As measured, SrPt(CN)4(H2O)5 (at 589 nm, least principal value) is found to have a refractive index of 1.547.
Gd3Sc2Ga3O12 (at 1060 nm) was studied experimentally, and its refractive index equals 1.942.